Laboratory data

| formula | static permittivity, lab-measured |
|---|---|
| SrTiO3 (293 K) | 310 |
| Sr2InSbO6 (cubic, at 1 MHz) | 11 |
| KH2PO4 (at 100 kHz, along a, 298 K) | 44.3 |
| Li2SO4(H2O) (largest value, 300 K) | 10 |